Laboratory data

Y0.85Ca0.15Ba2Cu2.85Ni0.15O7 (ceramic, nominal composition, oxygen content 7-delta) was studied experimentally, and its superconducting temperature equals 74.9 K.
As measured, La1.8Ba0.2Cu0.975Li0.025O4 (onset, oxygen content 4-y) is found to have a superconducting temperature of 19 K.
HgBa2Ca4Cu5O12 (P4/mmm, Hg-1245, optimal oxygen content, excess oxygen delta omitted from formula) was studied experimentally, and its superconducting temperature equals 112 K.
As measured, Nb0.2Mo0.2Re0.2Ru0.2Rh0.2 (P63/mmc, hcp) is found to have a superconducting temperature of 6.13 K.
MoRe4 (I-43m, alpha-Mn type, cI58) was studied experimentally, and its superconducting temperature equals 7.85 K.
FeSe was studied experimentally, and its superconducting temperature equals 8.8 K.
As measured, Re2Y (P63/mmc, C14) is found to have a superconducting temperature of 1.83 K.
As measured, TlBa1.3La0.7CuO5 (nominal composition) is found to have a superconducting temperature of 52 K.
As measured, Tc6Zr is found to have a superconducting temperature of 9.7 K.
LaPt4Ge12 (filled skutterudite) was studied experimentally, and its superconducting temperature equals 8.23 K.
As measured, YBa2Cu3O6.58 (as-quenched) is found to have a superconducting temperature of 56 K.
TlBa2CaCu2O7 (Tl-1212, oxygen content 7+y) was studied experimentally, and its superconducting temperature equals 100 K.
MgB2 (film, ultrathin film, approximate value) was studied experimentally, and its superconducting temperature equals 37 K.
As measured, Nb0.85Mo0.15 (Im-3m, bcc) is found to have a superconducting temperature of 5.3 K.
URu2Si2 (approximate) was studied experimentally, and its superconducting temperature equals 1 K.
As measured, Nb0.984N0.016 (Im-3m, A2) is found to have a superconducting temperature of 9.245 K.
As measured, Tl2Ca2Ba2Cu3O10 (nominal oxygen content, optimum Tc) is found to have a superconducting temperature of 128 K.
As measured, Tl2Ba2CuO6 (ceramic, oxygen-deficient, annealed 870 K in N2 and quenched) is found to have a superconducting temperature of 85 K.
As measured, Be (film, approximate, thin film) is found to have a superconducting temperature of 6 K.
As measured, Er(Rh0.85Ru0.15)4B4 (I41/acd, LuRu4B4 type) is found to have a superconducting temperature of 7.9 K.
As measured, Nb0.503N0.497 (49.7 at.% N, nitrided layer on Nb rod) is found to have a superconducting temperature of 15.1 K.
As measured, Pd1.75Te2 is found to have a superconducting temperature of 2.25 K.
As measured, LuRh4B4 (oC108 (LuRh4B4 type)) is found to have a superconducting temperature of 6.2 K.
As measured, NbReSi (FeTiSi type (oI36)) is found to have a superconducting temperature of 5.1 K.
NbTi was studied experimentally, and its superconducting temperature equals 8.5 K.
As measured, V3Si (Pm-3n, polycrystal, A15, nominal 25.75 at.% Si, arc-cast) is found to have a superconducting temperature of 16.8 K.
As measured, Rb3Ba3C60 is found to have a superconducting temperature of 2 K.
Nb0.358Ti0.642 (Nb-48 wt% Ti) was studied experimentally, and its superconducting temperature equals 9.5 K.
Mo6Te6I2 (Chevrel) was studied experimentally, and its superconducting temperature equals 2.6 K.
Os2Sc (C14) was studied experimentally, and its superconducting temperature equals 4.6 K.
As measured, NbS2 (2H) is found to have a superconducting temperature of 6 K.
As measured, Nb0.83Sb0.17 (Pm-3n, A15) is found to have a superconducting temperature of 1.95 K.